Reported measurements

## Na3.59Eu2.41GaSb4 (hexagonal, calculated from X-ray cell, 200 K)
Experimental results
density: 4.84 g/cm³

## Ge1.75Sn5.25Sb2Te10 (cubic, quenched metastable high-temperature phase)
Experimental results
density: 6.35 g/cm³

## HgS (P3121, cinnabar)
Experimental results
density: 8.1 g/cm³

## Pb27Al1.6Mn0.4(Si6O15)2(SO4)2O10(OH)24 (hexagonal, calculated from X-ray cell)
Experimental results
density: 6.37 g/cm³

## Tl6SeI4 (P4/mnc)
Experimental results
density: 7.4 g/cm³

## Al2O3 (reinforcement filament or whisker, from specific gravity)
Experimental results
density: 4 g/cm³

## Ba2SiTe4 (monoclinic)
Experimental results
density: 5.22 g/cm³

## Fe (whisker)
Experimental results
density: 7.83 g/cm³

## Cd(NH4)2(SO4)2(H2O)6 (293 K)
Experimental results
density: 2.061 g/cm³

## Ca5(SiO4)2(SO4) (ternesite)
Experimental results
density: 2.94 g/cm³

## Th(Pt(CN)4)2(H2O)16 (rhombic)
Experimental results
density: 2.46 g/cm³

## Cs2ZnSn3S8 (β, cubic, calculated from X-ray cell)
Experimental results
density: 3.795 g/cm³

## MgCO3 (magnesite)
Experimental results
density: 2.95 g/cm³

## Mn(NO3)2(H2O)4
Experimental results
density: 2.129 g/cm³

## NiAs (P63/mmc, nickeline, specific gravity of mineral)
Experimental results
density: 7.5 g/cm³

## LaMg0.5Ti0.5O3 (perovskite, X-ray density)
Experimental results
density: 6.09 g/cm³

## Bi12GeO20
Experimental results
density: 9.29 g/cm³

## Ca2Al2V(SiO4)(Si2O7)O(OH) (P21/m, mukhinite, calculated from X-ray cell)
Experimental results
density: 3.47 g/cm³

## Mo3B2
Experimental results
density: 9.071 g/cm³

## AlN
Experimental results
density: 3.28 g/cm³

## AuCl3 (monoclinic, 298 K)
Experimental results
density: 4.7 g/cm³

## Ge (initial density of shock-wave samples)
Experimental results
density: 5.328 g/cm³

## Hf
Experimental results
density: 13.25 g/cm³

## TlAlF4 (P4/mmm, tetragonal)
Experimental results
density: 6.09 g/cm³

## Zn8P12N24Se2 (cubic, calculated from X-ray cell)
Experimental results
density: 4.12 g/cm³

## Zr2SC
Experimental results
density: 6.2 g/cm³

## Na2ZrO3
Experimental results
density: 4 g/cm³

## Na2B4O7(H2O)5 (tincalconite)
Experimental results
density: 1.88 g/cm³

## GaAs (cubic)
Experimental results
density: 5.35 g/cm³

## Sb2Te3 (R-3m, powder, X-ray density)
Experimental results
density: 6.4918 g/cm³

## CuF2(H2O)2 (monoclinic, 298 K)
Experimental results
density: 2.93 g/cm³

## CaMn(CO3)2 (kutnohorite)
Experimental results
density: 3.12 g/cm³